- Nb5Ge3: superconducting temperature (experimental) 1 K
- YBa2Cu3O6.41 (orthorhombic, midpoint of diamagnetic transition): superconducting temperature (experimental) 22 K
- Mo2C (cubic): superconducting temperature (experimental) 12 K
- Mo0.6Re0.4 (Im-3m, bcc): superconducting temperature (experimental) 13 K
- MoTe2 (1T', low-temperature non-centrosymmetric phase): superconducting temperature (experimental) 0.1 K
- Al0.108V0.892 (cubic): superconducting temperature (experimental) 1.8 K
- Mo3Ga (Pm-3n, A15): superconducting temperature (experimental) 0.78 K
- Nb0.76Ge0.24 (Pm-3n, A15, composition assumed, sample contains Nb5Ge3 impurity): superconducting temperature (experimental) 21 K